Laboratory data

compound & method & bond length [Å] \\
\hline
Y0.5Ho0.5C2 (powder, body-centred tetragonal, for C-C, 298 K) & experiment & 1.28 \\
Cs2TcNCl5 (axial Cl, trans to nitride, for Tc-Cl) & experiment & 2.74 \\
CdO (mean metal-anion distance, for Cd-O) & experiment & 2.348 \\
Tl5Ti8Nb18Cl53O12 (mean, inner Cl ligand, for Nb-Cl) & experiment & 2.455 \\
Cs (Im-3m, bcc, for Cs-Cs) & experiment & 5.23 \\
SiO2 (quartz, for Si-O) & experiment & 1.61 \\
Rb(VO)(PO4) (P212121, short apical bond of VO5 square pyramid, for V-O) & experiment & 1.579 \\
BaTaS3 (P63/mmc, hexagonal, BaVS3 type, for Ta-S) & experiment & 2.46 \\
Se (amorphous, vitreous, varies with quench temperature, for Se-Se) & experiment & 2.34 \\
BaO (for Ba-O) & experiment & 2.761 \\
BaSn2S3 (Sn1 site, shortest of three bonds, for Sn-S) & experiment & 2.56 \\
LiNH2BH3 (Pbca, β, Li1 site, for Li-N) & experiment & 1.93 \\
MoP2 (MoP2 type (oC12), for P-P) & experiment & 2.17 \\
ZnMn2O4 (I41/amd, hausmannite type, tetragonal, shorter distance in the distorted octahedron, for Mn-O) & experiment & 1.935 \\
Nd0.8Sr0.2Mn0.7Co0.3O3 (Pnma, powder, orthorhombic perovskite, mixed Mn/Co site to O2, mean, freeze-dried sample, for Mn-O) & experiment & 1.96 \\
Mg2Ge (Fm-3m, anti-fluorite, for Mg-Ge) & experiment & 2.762 \\